Laboratory data

Measurements on CuPb13Sb7S24 (meneghinite) yield a unit cell of a = 11.36 Å, b = 24.04 Å, c = 8.26 Å. By experiment, one obtains for Nd3O4Br (powder) a unit cell of a = 12.22 Å, b = 12.08 Å, c = 4.18 Å. Measurements on NaZr2(PO4)3 (R-3c, powder, NZP type (β), rhombohedral) yield a unit cell of a = 8.82 Å, c = 22.81 Å. By experiment, one obtains for La2Zr2O7 (Fm-3m, cubic fluorite type, fluorite subcell, solidified from melt) a unit cell of a = 5.39 Å. Measurements on Mn (I4/mmm, γ, A6 type) yield a unit cell of a = 3.78 Å, c = 3.54 Å. By experiment, one obtains for NaTaO3 (powder, orthorhombic perovskite, Pbnm, 300 K) a unit cell of a = 5.48 Å, b = 5.52 Å, c = 7.79 Å. By experiment, one obtains for Al3.832Fe0.458Ti0.200Si1.509O9.755 (mullite, mullite phase in sintered ceramic) a unit cell of a = 7.56 Å, b = 7.7 Å, c = 2.89 Å. Measurements on RbBr (Fm-3m, powder, NaCl type, 300 K) yield a unit cell of a = 6.89 Å. By experiment, one obtains for Cs2CeCl6 (P-3m1, K2GeF6 type) a unit cell of a = 7.48 Å, c = 6.04 Å. By experiment, one obtains for N (β, hP4, above 35.6 K) a unit cell of a = 4.05 Å, c = 6.63 Å. Measurements on CrFeCoNi yield a unit cell of a = 3.57 Å. By experiment, one obtains for Sm0.185Ta0.555W0.445O3 (cubic perovskite) a unit cell of a = 3.84 Å.